For zirconium dioxide (ZrO2), E_g = 5.8 eV.

Zr2Co is a metal, with no band gap.